Experiments find that Al23O27N5 (Fd-3m, spinel, 300 K) has a heat capacity of 929 J/(mol K).

Experiments find that Sn (listed as c_v, 293 K) has a heat capacity of 26.9 J/(mol K).

Experiment gives FeS2 (Pnnm, marcasite) a heat capacity of 62 J/(mol K).

Experiments find that Mo2B5 (rhombohedral/hexagonal) has a heat capacity of 130 J/(mol K).

Experiment gives Sb (Regnault 1840s value) a heat capacity of 25.86 J/(mol K).

Experiment gives Mn(NO3)2(H2O)3 a heat capacity of 331 J/(mol K).

Experiment gives LiBr (Fm-3m, B1, 298.15 K) a heat capacity of 48.94 J/(mol K).

Experiments find that Cd (mean value, about room temperature to 100 C) has a heat capacity of 25.4 J/(mol K).

Experiment gives HgO (323 K) a heat capacity of 47.2 J/(mol K).

Experiment gives Fe3O4 (Fd-3m, magnetite, 298 K) a heat capacity of 149.6 J/(mol K).

Experiments find that Pb (average value) has a heat capacity of 26 J/(mol K).

Experiments find that CaO (Fm-3m, rock salt, 293 K) has a heat capacity of 42.6 J/(mol K).

Experiment gives Co (273 to 373 K) a heat capacity of 24.7 J/(mol K).

Experiment gives U3O8 (298.15 K) a heat capacity of 238 J/(mol K).

Experiments find that Cu2GeS3 (H.T., 300 K) has a heat capacity of 151 J/(mol K).

Experiment gives Ge (300 K) a heat capacity of 23.2 J/(mol K).

Experiments find that Cu2Se (298 K) has a heat capacity of 81.4 J/(mol K).

Experiment gives Se (red, 293 K) a heat capacity of 26.1 J/(mol K).

Experiments find that Al2O3 (corundum, 298.15 K) has a heat capacity of 79.34 J/(mol K).

Experiments find that Ti (polycrystal, commercially pure, mean over 0 to 100 C, 273 to 373 K) has a heat capacity of 24.8 J/(mol K).

Experiments find that Pb has a heat capacity of 27.22 J/(mol K).

Experiments find that Be3Al2Si6O18 (beryl, 323 K) has a heat capacity of 452 J/(mol K).

Experiments find that H2O (ice Ih, at the melting point, from fit to measured data, 273 K) has a heat capacity of 37.8 J/(mol K).

Experiments find that Fe3O4 (magnetite, mean over 0-100 C, 273 to 373 K) has a heat capacity of 162 J/(mol K).